Measured properties

formula & method & piezoelectric coefficient d31 [pC/N] \\
\hline
BaTiO3 (tetragonal, [111]-poled multidomain, 40 um domains, along [111], 298 K) & experiment & -98 \\